Take the bandgap of Hg₇InS₆Cl₅ to be about 2.54 eV. What is the bandgap of Hg₄Na? It has none, as it is a metal.